Values from experiment

By experiment, one obtains for NiFe2O4 (Fd-3m, spinel, approximate) a saturation magnetisation of 0.32 T.

By experiment, one obtains for Ni (Fm-3m, fcc, about 99.8% pure, vacuum-melted) a saturation magnetisation of 0.61 T.

By experiment, one obtains for Sm2Fe17N2.3 (298 K) a saturation magnetisation of 1.5 T.

By experiment, one obtains for Fe2CrSi (film, B2, in-situ annealed at 400 C) a saturation magnetisation of 0.41 T.

By experiment, one obtains for SrFe12O19 (0 K) a saturation magnetisation of 0.67 T.

By experiment, one obtains for NdFe12B6 (SrNi12B6 type, metastable, 4.2 K) a saturation magnetisation of 1 T.

Measurements on NiMn0.02Fe1.25Al0.75O4 (polycrystal, corrected to X-ray density, 298 K) yield a saturation magnetisation of 0.025 T.

Measurements on Gd0.21(Fe0.94Co0.06)0.79 (amorphous, film, evaporated film, 298 K) yield a saturation magnetisation of 0.16 T.

Measurements on Fe2O3 (maghemite) yield a saturation magnetisation of 0.53 T.

Measurements on Co (99% purity, annealed) yield a saturation magnetisation of 1.8 T.

By experiment, one obtains for DyFeO3 (orthoferrite (perovskite), weak net moment of canted antiferromagnet, 298 K) a saturation magnetisation of 0.013 T.

Measurements on Co (0 K) yield a saturation magnetisation of 1.8 T.

By experiment, one obtains for Co88Fe12 (film) a saturation magnetisation of 2 T.

Measurements on Co0.7Zn0.3Fe2O4 (polycrystal, 223 K) yield a saturation magnetisation of 0.7 T.

By experiment, one obtains for Fe (bcc, extrapolated to 0 K, 0 K) a saturation magnetisation of 2.2 T.

Measurements on CrCl3 yield a saturation magnetisation of 0.39 T.

Measurements on Fe76Si9B10P5 (amorphous, saturation flux density) yield a saturation magnetisation of 1.5 T.

Measurements on Fe0.930Al0.070 yield a saturation magnetisation of 1.9 T.

Measurements on Li0.5Fe2.5O4 (spinel, 300 K) yield a saturation magnetisation of 0.36 T.

By experiment, one obtains for Sm2Fe17N3 (298 K) a saturation magnetisation of 1.5 T.

Measurements on Co78B22 (amorphous, film, sputtered, 298 K) yield a saturation magnetisation of 1.1 T.